formula	monoclinic angle β (experimental) [°]
Fe3(PO4)2(H2O)4 (ludlamite)	100.6
Eu3Al2As4 (monoclinic, 200 K)	90.023
KInSi1.32Sn0.68Se6 (monoclinic)	106.58
Sr(IO3)2 (α-Ba(IO3)2 type)	132.62
Sb2AsS2 (pääkkönenite)	89.71
Li3NbSe3	98.1
ZrSe3 (monoclinic)	97.5
As2S3 (monoclinic)	90.5